Measured properties

formula, source, thermal conductivity [W/(m K)]
Cu (673 K), experimental, 362.86
"BeO (ceramic, commercial dense beryllia ceramic, 573 K)", experimental, 117
"Mg (P63/mmc, hcp)", experimental, 153.66
"TiO2 (ceramic, 400 K)", experimental, 8.8
BeO (1000 K), experimental, 33
Co (β (HCP)), experimental, 96
TaC, experimental, 22.2
"Pd (fcc, room temperature or 0-100 C mean)", experimental, 70.3
"Al2O3 (film, 100 um thick sputtered deposit, 298 K)", experimental, 2.5
"TiO2 (ceramic, 2% porosity, 1200 K)", experimental, 3.28
W0.802Re0.198 (773 K), experimental, 54
"Al2O3 (R-3c, ceramic, α (corundum), 99.5% alumina, 3.87 g/cm3, 373 K)", experimental, 25.9
Fe (298 K), experimental, 80.5
"Bi2S2.91Cl0.09 (Pnma, polycrystal, orthorhombic Bi2S3 type, lattice part, over 90% dense, textured, perpendicular to pressing direction, 673 K)", experimental, 0.366
"Ti (99.9% pure, 100 K)", experimental, 31
"MgO (ceramic, corrected to zero porosity, 873 K)", experimental, 11.51
Mg (298 K), experimental, 160.3
"Cu (approximate value, 298 K)", experimental, 398
"SiC (high purity (ppm impurities), highest value reported, 298 K)", experimental, 490
"Sm0.1Co4Sb12 (1.3e+20 carriers per cm³, skutterudite, nominal composition, measured void occupancy 2.6%)", experimental, 4.84
Re (373 K), experimental, 48
"TiC (sample density 4.5 g/cm3, 293 K)", experimental, 30
Cu (291 K), experimental, 414
"MgAl2O4 (spinel, 311 K)", experimental, 11.8